Values from experiment

| composition | transverse speed of sound [km/s], experimental |
|---|---|
| SrTiO3 (cubic, along [111], 298 K) | 4.703 |